Experimental results

According to lab measurements, Fe0.8993Si0.1007 (for Si) has an activation energy of diffusion of 51 kcal/mol.